Values from experiment

| compound | resistivity [μΩ cm], lab-measured |
|---|---|
| Cr5Si3 (293 K) | 153 |
| CeB6 (293 K) | 29 |
| Ag0.397Pd0.603 (40 wt% Ag, 100 K) | 41 |
| TaGe1.5Si0.5 (298 K) | 46 |
| Au0.9858Ge0.0142 (dilute alloy, 0.53 mass% Ge) | 9.2 |
| Ru (residual resistivity subtracted, 80 K) | 0.64 |
| Ag (99.99% pure, 300 K) | 1.7 |
| Ti (ductile iodide-process titanium, best samples, 293 K) | 48 |
| Fe (293 K) | 9.7 |
| Nb (291 K) | 13 |
| Ag (373 K) | 2.1 |
| Ag (residual resistivity subtracted, 200 K) | 1 |
| WB (β) | 86 |
| Pd (ideal part, residual resistivity excluded, 273 K) | 9.8 |
| Cu (film, thin-film busline, above bulk value) | 2.5 |
| Ni (273 K) | 6.5 |